Measured properties

- Al2SiO4F2 (topaz, along a, 422 K): thermal conductivity (experimental) 13.7 W/(m K)
- ThO2 (311 K): thermal conductivity (experimental) 15.1 W/(m K)
- Al2O3 (along 60 degrees from hexagonal axis, 100 K): thermal conductivity (experimental) 450 W/(m K)
- CuCr2Se4 (Fd-3m, polycrystal, spinel, hot-pressed, >90% dense, 298 K): thermal conductivity (experimental) 3.7 W/(m K)
- Cu (Fm-3m, fcc, 273 to 373 K): thermal conductivity (experimental) 397 W/(m K)
- Al2O3 (ceramic, 99.9% alumina, 3.96 g/cm3, 1073 K): thermal conductivity (experimental) 6.28 W/(m K)
- Pt (1273 K): thermal conductivity (experimental) 92 W/(m K)
- KGd(WO4)2 (along b, 152 K): thermal conductivity (experimental) 4.7 W/(m K)